composition	standard entropy (experimental) [J/(mol K)]
TiB2 (hexagonal, 298 K)	28
Cd3As2 (298.15 K)	207
NiSO4 (orthorhombic, 298 K)	104
FeSi	46
VO2Cl (298 K)	96
Li3AlF6 (298 K)	188
Ag3TlS2 (298 K)	244
CNI (298.15 K)	96
NbO2 (298 K)	55
NaI (cubic, 298 K)	98
Sn (gray, 298 K)	44
CaSO4(H2O)0.5 (298 K)	131